Experimental results

## CaS
Experimental results
density: 2.59 g/cm³

## Cu (native copper)
Experimental results
density: 8.95 g/cm³

## Tb2(SO4)3(H2O)8 (directly measured density)
Experimental results
density: 3.05 g/cm³

## BeO
Experimental results
density: 3.1 g/cm³